Measured properties

composition & method & refractive index \\
\hline
Sb (at 431 nm) & experiment & 1.246 \\
PbTe (film, infrared, about 2.6 to 12 um) & experiment & 5.1 \\
NiSeO4(H2O)6 (at 434 nm, along c) & experiment & 1.5258 \\
Mg9B2O12(H2O)8 (P-1, at 589 nm, wightmanite, greatest principal value) & experiment & 1.604 \\